Laboratory data

When Fe0.940Si0.060 (cubic, adiabatic, 298 K) is measured, the elastic constant C12 is 136 GPa.